{"formula": "Ag (288 K)", "source": "measured", "shear modulus [GPa]": 26.7}